- KMnF4(H2O) (C2/c setting, 298 K): unit cell (measured) c = 10.484 Å
- Co2SnO4 (Fd-3m, spinel): unit cell (measured) a = 8.6 Å
- CePO4(H2O) (P6222, rhabdophane): unit cell (measured) a = 6.96 Å, c = 6.372 Å
- Se (gray, hexagonal A8, 293 K): unit cell (measured) a = 4.364 Å, c = 4.959 Å